[lab-measured] NpC (Fm-3m, NaCl type, 298 K): resistivity = 200 μΩ cm
[lab-measured] Zn (573 K): resistivity = 13.25 μΩ cm
[lab-measured] Mg (polycrystal, 573.2 K): resistivity = 10 μΩ cm
[lab-measured] Ru (P63/mmc, A3): resistivity = 6.67 μΩ cm
[lab-measured] Ni0.588Pt0.412 (disordered solid solution, approximate maximum): resistivity = 42 μΩ cm
[lab-measured] WSi2 (film, annealed at 1000 C): resistivity = 70 μΩ cm
[lab-measured] Al (fcc, 873 K): resistivity = 9.77 μΩ cm
[lab-measured] CrRh2Se4 (C2/m, Cr3S4 type, 298 K): resistivity = 1000 μΩ cm
[lab-measured] Pd0.925Cr0.075 (electrical conductivity, 873 K): resistivity = 54.2 μΩ cm
[lab-measured] YB6 (ceramic, sintered, 298 K): resistivity = 38.7 μΩ cm
[lab-measured] Dy (hcp, 298 K): resistivity = 92.6 μΩ cm
[lab-measured] Al (typical conductor material): resistivity = 2.8 μΩ cm
[lab-measured] Ir (polycrystal, 573.2 K): resistivity = 10.8 μΩ cm
[lab-measured] Cu (polycrystal, annealed commercial-purity standard, 293 K): resistivity = 1.7241 μΩ cm
[lab-measured] Ni0.70Fe0.30 (298 K): resistivity = 20 μΩ cm
[lab-measured] Pt0.908Ru0.092 (nominal composition, converted from wt%): resistivity = 31.5 μΩ cm
[lab-measured] Cu (printed as conductivity, 273 K): resistivity = 1.54 μΩ cm
[lab-measured] Cu (technically pure, 293 K): resistivity = 1.786 μΩ cm
[lab-measured] Am (P63/mmc, α-La type, 298 K): resistivity = 71 μΩ cm
[lab-measured] Sc (P63/mmc, α, hcp, 298 K): resistivity = 51.4 μΩ cm
[lab-measured] Mn (α, residual resistivity subtracted, 200 K): resistivity = 135.5 μΩ cm
[lab-measured] Pu (ε, 823 K): resistivity = 114 μΩ cm
[lab-measured] Ag (1173 K): resistivity = 7.92 μΩ cm
[lab-measured] Fe (conductivity, 99.99+% purity, 298 K): resistivity = 9.709 μΩ cm
[lab-measured] K (295.95 K): resistivity = 7.01 μΩ cm
[lab-measured] Co (473 K): resistivity = 13.88 μΩ cm
[lab-measured] Cs (ideal pure strain-free limit, residual resistivity subtracted, 273 K): resistivity = 19 μΩ cm
[lab-measured] Rb (polycrystal, 298 K): resistivity = 13.1 μΩ cm
[lab-measured] YBa2Cu3O6.87 (normal state, just above Tc, along c, 80 K): resistivity = 18000 μΩ cm
[lab-measured] Dy (at normal temperature, along c): resistivity = 77.4 μΩ cm
[lab-measured] ZrN0.879 (298 K): resistivity = 37 μΩ cm
[lab-measured] Fe (conductivity, zero frequency, 298 K): resistivity = 9.71 μΩ cm